Measured properties

- CuBr (298 K): standard entropy (measured) 96.1 J/(mol K)
- Al(OH)3 (gibbsite, 298.15 K): standard entropy (measured) 68.44 J/(mol K)
- Co3O4 (cubic, 298 K): standard entropy (measured) 114.3 J/(mol K)
- FeCl2 (298 K): standard entropy (measured) 118.1 J/(mol K)
- GdCl3(H2O)6 (298 K): standard entropy (measured) 408.2 J/(mol K)
- TlCl3 (298 K): standard entropy (measured) 152.3 J/(mol K)
- RbBrO3 (hexagonal, 298 K): standard entropy (measured) 159 J/(mol K)
- SO3 (α, 298 K): standard entropy (measured) 70.7 J/(mol K)
- PbSO4 (298.15 K): standard entropy (measured) 148.57 J/(mol K)
- VCl3 (298 K): standard entropy (measured) 131 J/(mol K)
- Ba(IO3)2 (monoclinic): standard entropy (measured) 249 J/(mol K)
- SiO2 (P41212, α-cristobalite, 298 K): standard entropy (measured) 42.7 J/(mol K)